Values from experiment

Researchers measured Ga0.949Mn0.051As (film) and found that its magnetic order is ferromagnetic.
Researchers measured Na2Ni2Cr(PO4)3 (C2/c, β, alluaudite type, canted, proposed from magnetization) and found that its magnetic order is antiferromagnetic.
When Fe2O3 (γ, maghemite, defect spinel) is measured, the magnetic order is ferrimagnetic.
When DyAl3 is measured, the magnetic order is antiferromagnetic.